Laboratory data

By experiment, one obtains for KAl3Si3O10(OH)2 (at 589 nm, muscovite, greatest principal value) a refractive index of 1.593.
Measurements on MgSO4(H2O)7 (P212121, at 589 nm, epsomite, least principal value) yield a refractive index of 1.432.
Measurements on Si (approximate, infrared) yield a refractive index of 3.5.
By experiment, one obtains for Al2Si4O10(OH)2 (at 589 nm, pyrophyllite, anisotropic crystal) a refractive index of 1.59.
By experiment, one obtains for Ca(UO2)2(AsO4)2(H2O)8 (at 589 nm, uranospinite, rhombic variety, least principal value) a refractive index of 1.56.
By experiment, one obtains for YAlO3 (doped with 0.7% Ce) a refractive index of 1.95.
Measurements on PbCl2 (at 589 nm, orthorhombic, greatest principal value, 298 K) yield a refractive index of 2.26.
Measurements on SiO2 (amorphous, fibre core) yield a refractive index of 1.458.
Measurements on Pt(NH3)2(NO2)2 (at 589 nm, middle principal value) yield a refractive index of 1.742.
By experiment, one obtains for C0.70H0.27 (amorphous, film, at 633 nm, hydrogenated amorphous carbon, PECVD above 500 C, low ion energy, sp2 rich; composition in atomic fractions, 3% unassigned) a refractive index of 2.
By experiment, one obtains for Cu2O (Pn-3m, at 671 nm, cuprite, Li light) a refractive index of 2.849.
By experiment, one obtains for Y3Al5O12 (Ia-3d, ceramic, at 590 nm, garnet, Nd-doped, about 1 at.%) a refractive index of 1.808.
By experiment, one obtains for Mn9(SiO4)4(OH)2 (at 589 nm, middle principal value) a refractive index of 1.783.
By experiment, one obtains for As50Se50 (amorphous, film, at 632.8 nm, after halogen lamp exposure) a refractive index of 3.101.
Measurements on (NH4)2GeF6 (at 589 nm, in the basal plane) yield a refractive index of 1.428.
Measurements on SiO2 (amorphous, at 410 nm, fused quartz, 298 K) yield a refractive index of 1.468.